composition	ferroelectric Curie temperature (measured) [°C]
K0.475Na0.475Li0.05Nb0.95Ta0.05O3 (ceramic)	430
SrBi8Ti7O27 (ceramic, Bi4Ti3O12-SrBi4Ti4O15 intergrowth)	602
LiNbO3	1200
PbMg0.2333Nb0.4667Ti0.3O3 (commercial PMN-30PT)	130